Measured properties

AgBr (approximate value) by measurement -> electron affinity 3.5 eV
Si (300 K) by measurement -> electron affinity 4 eV
SiC (F-43m, 3C) by measurement -> electron affinity 3.8 eV
C (diamond, oxygen-terminated surface, approximate) by measurement -> electron affinity 1.7 eV